According to lab measurements, MoF6 (intramolecular bond in molecular crystal, for Mo-F) has a bond length of 1.8 Å.
In the laboratory, PbLu3Nb6Cl15O6 (mean, inner O ligand, for Nb-O) shows a bond length of 2 Å.
In the laboratory, MoB2 (P6/mmm, AlB2 type, for B-B) shows a bond length of 1.8 Å.
In the laboratory, ReI3 (longer metal-metal bond in Re3 cluster, for Re-Re) shows a bond length of 2.5 Å.
In the laboratory, Bi2In4S9 (Bi2In4S9 type, octahedral In, for In-S) shows a bond length of 2.6 Å.
In the laboratory, Tl2CO3 (O at 2.82 A from Tl, for C-O) shows a bond length of 1.2 Å.
In the laboratory, Al2SiO5 (P-1, kyanite, Si(II) site, fourfold coordinated, for Si-O) shows a bond length of 1.6 Å.
According to lab measurements, Zr(SO4)2(H2O) (P-1, γ, S(2)-O(4), for S-O) has a bond length of 1.5 Å.
According to lab measurements, HfNi0.36S2 (C2/m, for Hf-S) has a bond length of 2.5 Å.
In the laboratory, Gd2BrC (P63/mmc, for Gd-C) shows a bond length of 2.5 Å.
In the laboratory, Ta3B4 (along double B chain, for B-B) shows a bond length of 1.9 Å.
In the laboratory, BeO (P63mc, wurtzite, to the one neighbour along the axis, for Be-O, along c) shows a bond length of 1.6 Å.
According to lab measurements, CoF2 (rutile type, the four equal bonds of the octahedron, for Co-F) has a bond length of 2.1 Å.
In the laboratory, Nd0.8Sr0.2Mn0.7Co0.3O3 (Pnma, powder, orthorhombic perovskite, mixed Mn/Co site to O2, mean, freeze-dried sample, for Mn-O) shows a bond length of 2 Å.
According to lab measurements, LaC2 (I4/mmm, tetragonal, for La-C) has a bond length of 2.6 Å.
In the laboratory, Sr (P63/mmc, β, hcp, for Sr-Sr) shows a bond length of 4.3 Å.